Measured properties

- Zr0.82Y0.054P1.159Se0.841 (P4/nmm, PbFCl type, onset, composition by EDS, nominal Zr0.5Y0.5PSe): superconducting temperature (measured) 6.7 K